Reported measurements

compound	saturation moment per atom (experimental) [μB]
Gd2Fe14B (tetragonal R2Fe14B, 77 K)	1.1
Ni (extrapolated to 0 K)	0.6
Eu3SiO5 (0 K)	2.2
Fe0.2Cu0.8 (fcc, per Fe atom, extrapolated to 0 K, nanocrystalline metastable alloy, 0 K)	0.61
SrTi0.7Co0.3O3 (film, per Co, nominal composition, oxygen-deficient film, in the basal plane, 300 K)	0.19
BiMnO3 (monoclinic perovskite, bulk)	0.72
NdFe5.72Co4.28SiC0.5 (I41/amd, powder, BaCd11 type, 4.2 K)	1.3
TmFeAl (P63/mmc, MgZn2 type)	0.98
Fe3O4 (magnetite)	0.57
Fe (extrapolated to 0 K, 0 K)	2.2
Nd2Co14BH3.4 (P42/mnm)	1.2
Gd3Fe5O12 (Ia-3d, garnet, spontaneous moment extrapolated to 0 K, 0 K)	0.76